Measured properties

formula, source, bond length [Å]
"Tm5(BO3)2F9 (C2/c, shortest Tm-F distance, for Tm-F, 293 K)", experimental, 2.2
TbNiC2 (for Tb-Tb), experimental, 3.6
CaO (for Ca-O), experimental, 2.4
"Mg6MnO8 (Fm-3m, two shorter of six bonds, for Mg-O)", experimental, 2.1
"Rb2Mo6Se6 (P63/m, Tl2Mo6Se6 type, within Mo3 triangle, for Mo-Mo)", experimental, 2.7
"K3IO5 (P4/ncc, powder, four of the five I-O bonds, for I-O)", experimental, 1.8
"Fe0.5Cu0.5Cr2S4 (F-43m, powder, cation-ordered spinel, for Cu-S, 298 K)", experimental, 2.3
NdFTe (for Nd-F), experimental, 2.7
"RbGe2In0.5As3.5 (Ge(2)-As(2), for Ge-As)", experimental, 2.5
"ZrC (Fm-3m, NaCl type, for Zr-C)", experimental, 2.3
"SnF2 (γ, for Sn-F)", experimental, 2.1
"CoP3 (Im-3, skutterudite, shorter edge of anion ring, for P-P, 298 K)", experimental, 2.2
"Eu4B4O11F2 (C2/c, shortest Eu-F, Eu1 site, for Eu-F, 293 K)", experimental, 2.5
"EuErCuS3 (Pnma, Eu2CuS3 type, average over coordination polyhedron, for Er-S)", experimental, 2.7
"Zn3(BO3)2 (C2/c, monoclinic, B(1)-O(1), for B-O)", experimental, 1.3
"Mo3S7Cl4 (mean S-S distance within S2 groups, for S-S)", experimental, 2